When Fe2O3 (γ, 298 K) is measured, the saturation magnetisation is 0.54 T.

Researchers measured Ni0.776Fe0.224 (78.5 wt% Ni permalloy) and found that its saturation magnetisation is 1.08 T.

When Fe0.512Ni0.488 (saturation induction, 50 wt% Ni) is measured, the saturation magnetisation is 1.62 T.

When Co (low temperature, T to 0 K) is measured, the saturation magnetisation is 1.817 T.

Researchers measured Fe0.65Co0.35 (extrapolated to 0 K, maximum of composition curve, about 35% Co, 0 K) and found that its saturation magnetisation is 2.46 T.

When Sr2Zn2Fe28O46 (X-type hexaferrite, 300 K) is measured, the saturation magnetisation is 0.494 T.

When Ba2Co2Fe12O22 (Y-type, 298 K) is measured, the saturation magnetisation is 0.2325 T.

When Fe2O3 (hematite (α), approximate, variable; weak spontaneous magnetisation from spin canting and defects) is measured, the saturation magnetisation is 0.002513 T.

Researchers measured SrNi2Fe16O27 (W-type hexaferrite, 300 K) and found that its saturation magnetisation is 0.403 T.

Researchers measured Fe2NiPt (film, L1_0, film on MgO, nominal 25 at.% Ni) and found that its saturation magnetisation is 1.66 T.

When Fe0.51Ni0.49 (polycrystal) is measured, the saturation magnetisation is 1.6 T.

When Co (4.2 K) is measured, the saturation magnetisation is 1.834 T.

Researchers measured Y2Fe14B (4.2 K) and found that its saturation magnetisation is 1.49 T.

When MnPt3 (293 K) is measured, the saturation magnetisation is 0.5 T.

Researchers measured Dy (4.2 K) and found that its saturation magnetisation is 3.8 T.

When Mg0.4Cr0.35Fe0.85O2.2 (nominal composition 40MgO-17.5Cr2O3-42.5Fe2O3 mol%) is measured, the saturation magnetisation is 0.0924 T.

When Fe (soft iron, saturation flux density) is measured, the saturation magnetisation is 2.15 T.

When Co0.78Cr0.22 (film, after heating to 800 C, recrystallised to bulk phase) is measured, the saturation magnetisation is 0.187 T.

Researchers measured Fe2O3 (hematite, weak moment of canted antiferromagnet, 273 K) and found that its saturation magnetisation is 0.00264 T.

Researchers measured Y3Fe5O12 (0 K) and found that its saturation magnetisation is 0.245 T.

When MnFe2O4 (Fd-3m, spinel, 293 K) is measured, the saturation magnetisation is 0.5 T.

Researchers measured Fe52Co10Nb8B30 (amorphous) and found that its saturation magnetisation is 0.63 T.

Researchers measured SmFe10V2 (I4/mmm, ThMn12 type, 298 K) and found that its saturation magnetisation is 0.77 T.

When Fe (Im-3m, bcc) is measured, the saturation magnetisation is 2.1 T.